Reported measurements

As measured, Ni (Fm-3m, polycrystal, fcc, 99.97% min purity) is found to have a Young's modulus of 207 GPa.
As measured, TiC (298 K) is found to have a Young's modulus of 456 GPa.
Be was studied experimentally, and its Young's modulus equals 294 GPa.
As measured, AlN (ceramic) is found to have a Young's modulus of 276 GPa.
As measured, W (along [100], 298 K) is found to have a Young's modulus of 410 GPa.
C (Fd-3m, diamond, along [111], 298 K) was studied experimentally, and its Young's modulus equals 1171.9 GPa.
As measured, ZrB2 (bulk) is found to have a Young's modulus of 441 GPa.
As measured, Al2O3 (ceramic, about 90% dense) is found to have a Young's modulus of 372 GPa.
As measured, Al is found to have a Young's modulus of 70.4 GPa.
As measured, Al (polycrystal, 99.5% purity) is found to have a Young's modulus of 72 GPa.
W (873 K) was studied experimentally, and its Young's modulus equals 370 GPa.
SiC (ceramic, hot-pressed, 0% open porosity) was studied experimentally, and its Young's modulus equals 420 GPa.
Al (at 273 or 293 K) was studied experimentally, and its Young's modulus equals 69 GPa.
As measured, Nb (1173 K) is found to have a Young's modulus of 108 GPa.
Ag (fully annealed bulk, 300 K) was studied experimentally, and its Young's modulus equals 81.4 GPa.
As measured, Ni (973 K) is found to have a Young's modulus of 166.71 GPa.